Experimental results

Measurements on Ca10(PO4)6(OH)2 (P63/m, film, hydroxyapatite, RF-sputtered (002)-textured coating, Ca/P 1.75-1.79, on Ti blasted with 50 um grit, 2 mN load) yield a nanoindentation hardness of 15.2 GPa. By experiment, one obtains for C (amorphous, film, a-C, sp2-rich sputtered 2.5 um coating on M42 tool steel, 200 nm indents) a nanoindentation hardness of 13.9 GPa.